Measured properties

Experiments find that Ca (350 K) has a resistivity of 4.1 μΩ cm.